## Ca3Al2Si3O12 (Ia-3d, grossular, 298 K)
Experimental results
formation enthalpy: -6632.9 kJ/mol

## CaWO4 (scheelite, 298 K)
Experimental results
formation enthalpy: -1624.2 kJ/mol

## VN (fcc metal lattice, 298 K)
Experimental results
formation enthalpy: -217.2 kJ/mol

## TiB (literature value)
Experimental results
formation enthalpy: -158.8 kJ/mol

## Al2O3 (α, corundum, 298.15 K)
Experimental results
formation enthalpy: -1675.7 kJ/mol

## Nb5Si3 (tetragonal, 298 K)
Experimental results
formation enthalpy: -451.9 kJ/mol

## Ca3N2
Experimental results
formation enthalpy: -430 kJ/mol

## FeSe (298 K)
Experimental results
formation enthalpy: -75.3 kJ/mol

## VO2 (II, 298 K)
Experimental results
formation enthalpy: -721 kJ/mol

## FeI2 (298 K)
Experimental results
formation enthalpy: -110 kJ/mol

## NiO (298 K)
Experimental results
formation enthalpy: -244.35 kJ/mol

## PbC2O4 (298 K)
Experimental results
formation enthalpy: -851.4 kJ/mol